{"formula": "InSb (n-type, 298 K)", "source": "lab-measured", "electron mass [m_e]": 0.013}
{"formula": "InAs (mean value)", "source": "lab-measured", "electron mass [m_e]": 0.02}